For CoNi2S4, the band gap is zero.

The valence and conduction bands of Tl2Au4S3 are separated by around 1.63 eV.